Reported measurements

According to lab measurements, Mn (2p1/2, for Mn) has a core-level binding energy of 649.8 eV.
According to lab measurements, Mg(OH)2 (2p, for Mg) has a core-level binding energy of 49.5 eV.
According to lab measurements, Lu2O3 (4d5/2, for Lu) has a core-level binding energy of 198.9 eV.
According to lab measurements, Fe (2p3/2, metallic iron peak beneath passive layer, for Fe) has a core-level binding energy of 706 eV.
In the laboratory, Cu (3s, for Cu) shows a core-level binding energy of 122 eV.
In the laboratory, Ti (2p3/2, for Ti) shows a core-level binding energy of 453.7 eV.
In the laboratory, Ti (3s, for Ti) shows a core-level binding energy of 59.1 eV.
According to lab measurements, Cu3Au (4f7/2, for Au) has a core-level binding energy of 83.7 eV.
According to lab measurements, Gd (4d, 9D7 multiplet component, for Gd) has a core-level binding energy of 142.6 eV.
In the laboratory, Cu2O (2p3/2, for Cu, 300 K) shows a core-level binding energy of 932.4 eV.
According to lab measurements, Ru (3p1/2, for Ru) has a core-level binding energy of 483.3 eV.
In the laboratory, Si (monolayer, silicene, 2p, Si-Si component, 4x4 silicene on Ag(111), before oxidation, approximate, for Si) shows a core-level binding energy of 98.8 eV.
In the laboratory, Nd (O1, for Nd) shows a core-level binding energy of 38 eV.
According to lab measurements, Gd (4d, unresolved, for Gd) has a core-level binding energy of 141 eV.
According to lab measurements, BaTiO3 (film, hexagonal, 2p3/2, nanocrystals in amorphous film, for Ti) has a core-level binding energy of 457.53 eV.
According to lab measurements, CoO (powder, cubic, O 1s, lowest-energy fitted component, assigned to lattice O2-, for O) has a core-level binding energy of 529.25 eV.